composition & method & unit cell \\
\hline
Cd(ClO4)2(H2O)6 (H4_11 (Mg(ClO4)2(H2O)6 type), pseudo-hexagonal cell) & experiment & c = 5.3 Å \\
CePd2Ge2 (I4/mmm, CeAl2Ga2 type) & experiment & a = 4.369 Å, c = 10.055 Å \\
K2ThF6 (Fm-3m, C1 type) & experiment & a = 5.99 Å \\
P3Sn4 (R-3m, Bi3Se4 type) & experiment & c = 35.344 Å \\
Mg3B7O13Cl (boracite, orthorhombic) & experiment & c = 12.07 Å \\
V2O5 (polycrystal, Pechini method synthesis) & experiment & a = 11.514 Å, b = 3.565 Å, c = 4.374 Å \\
MnO (Fm-3m, NaCl-type, above 120 K) & experiment & a = 4.44 Å \\
CuSbYb (P63mc, GaGeLi type) & experiment & a = 4.452 Å, c = 7.995 Å \\
Zn2NaP3O10(H2O)9 & experiment & a = 10.454 Å, b = 10.675 Å, c = 8.629 Å \\
Mn5Ge3 (P63/mcm, D8_8) & experiment & a = 7.197 Å, c = 5.038 Å \\
Zn2TiO4 (Fd-3m, spinel) & experiment & a = 8.47 Å \\
CaAgF4 (I4/mcm, KBrF4 type) & experiment & a = 5.493 Å, c = 10.86 Å \\
OsSi2 (monoclinic, OsGe2 type) & experiment & a = 8.77 Å, b = 3 Å, c = 7.38 Å \\
NiFe2O4 (Fd-3m, spinel) & experiment & a = 8.353 Å \\
CsCl (Pm-3m, CsCl type, 298 K) & experiment & a = 4.123 Å \\
Mn3Zn0.96N (Pm-3m, polycrystal, antiperovskite, 295 K) & experiment & a = 3.9 Å \\